By experiment, one obtains for NdAl3(BO3)4 a unit cell of a = 9.34 Å, c = 7.31 Å.
By experiment, one obtains for Tl2GeS3 (triclinic) a unit cell of c = 8.45 Å.
Measurements on BaFe12O19 (P63/mmc, film, M-type hexaferrite, liquid phase epitaxy film) yield a unit cell of a = 5.88 Å, c = 23.17 Å.
By experiment, one obtains for Ag a unit cell of a = 4.08 Å.
By experiment, one obtains for MoOF4 a unit cell of a = 5.5 Å, b = 16.98 Å, c = 7.84 Å.
Measurements on MgHg2 (I4/mmm, MoSi2 type) yield a unit cell of a = 3.84 Å, c = 8.8 Å.
Measurements on PbYb0.5Nb0.5O3 (Pm-3m, cubic perovskite) yield a unit cell of a = 4.16 Å.
By experiment, one obtains for AlAsO4(H2O)2 (mansfieldite) a unit cell of a = 10.1 Å, b = 9.8 Å, c = 8.79 Å.
By experiment, one obtains for Cs2MnP2O7 a unit cell of a = 16.34 Å, b = 5.39 Å, c = 9.89 Å.
By experiment, one obtains for AlCl3 (hexagonal) a unit cell of a = 5.92 Å, c = 17.56 Å.
By experiment, one obtains for WC (hexagonal) a unit cell of a = 2.9 Å, c = 2.83 Å.
By experiment, one obtains for V2O3 (R-3c, karelianite) a unit cell of a = 4.95 Å, c = 14.01 Å.
Measurements on Co2SiO4 (Fd-3m, γ (spinel)) yield a unit cell of a = 8.14 Å.
By experiment, one obtains for Na22K(SO4)9(CO3)2Cl (P63/m, hanksite) a unit cell of a = 10.48 Å, c = 21.22 Å.
By experiment, one obtains for CoSi (cubic) a unit cell of a = 4.44 Å.
By experiment, one obtains for Sn3(OH)2OSO4 (orthorhombic) a unit cell of b = 4.94 Å.
Measurements on Nb0.5V0.5 yield a unit cell of a = 3.19 Å.
Measurements on CrSe (P63/mmc, NiAs type) yield a unit cell of a = 3.67 Å, c = 6 Å.
Measurements on Y3Ge5 (Y3Ge5 type) yield a unit cell of a = 5.75 Å, b = 17.29 Å, c = 13.7 Å.
Measurements on Cu9Yb2 (Cu9Yb2 type, mC7448) yield a unit cell of a = 48.96 Å, b = 48.99 Å, c = 45.64 Å.
Measurements on Ca4Al2O7(H2O)13 (AFm) yield a unit cell of a = 5.75 Å, c = 95.27 Å.
By experiment, one obtains for LuMg (Pm-3m, CsCl type, 298 K) a unit cell of a = 3.73 Å.
Measurements on K2Ba(NO2)4 (β, orthorhombic, 298 K) yield a unit cell of a = 6.6 Å, b = 11.43 Å, c = 6.16 Å.
Measurements on ZnS (P63mc, wurtzite) yield a unit cell of a = 3.81 Å, c = 6.26 Å.